Measured properties

| compound | isomer shift [mm/s], measured |
|---|---|
| Nd0.7Ca0.3Mn0.95Fe0.05O3 (Pnma, polycrystal, orthorhombic perovskite, relative to metallic Fe at room temperature, for Fe, 298 K) | 0.33 |
| KFeF4 (amorphous, mean, vapour-deposited, relative to metallic iron at 300 K, for Fe, 298 K) | 0.44 |
| Fe3O4 (Fd-3m, magnetite, relative to alpha-Fe; Fe2.5+ (octahedral) sextet, accessory magnetite in Valmalenco chrysotile, for Fe, 298 K) | 0.67 |
| CsFeF3 (relative to Fe metal; same for both sites, for Fe, 298 K) | 1.36 |